Experimental results

According to lab measurements, Al2O3 (α (corundum)) has a density of 3.987 g/cm³.

In the laboratory, Ag2BaGeSe4 (orthorhombic, calculated from X-ray cell) shows a density of 5.687 g/cm³.

In the laboratory, ThSe (Fm-3m, NaCl type, X-ray density) shows a density of 10.16 g/cm³.

According to lab measurements, Fe3(PO4)2(H2O)8 (C2/m, vivianite) has a density of 2.7 g/cm³.

According to lab measurements, HfF4 (monoclinic, 298 K) has a density of 7.1 g/cm³.

According to lab measurements, NaCa4Si8O20F(H2O)8 (natroapophyllite, calculated from X-ray cell) has a density of 2.3 g/cm³.

In the laboratory, Ca2Mn2B4O7(OH)6 (roweite) shows a density of 2.93 g/cm³.

In the laboratory, WO2I2 (monoclinic, 298 K) shows a density of 6.39 g/cm³.